Measured properties

composition, source, heat of fusion [kJ/mol]
UO2, experimental, 76
KF, experimental, 28
Na2SO4, experimental, 24
Na (bcc), experimental, 2.6
Eu (bcc), experimental, 9.2
FeBr2 (cubic), experimental, 52
TlF, experimental, 14
CuCl, experimental, 7